Reported measurements

Measurements on CdS (for Cu, 419 to 573 K) yield an activation energy of diffusion of 0.96 eV.
Measurements on AgCl (for Fe) yield an activation energy of diffusion of 1.27 eV.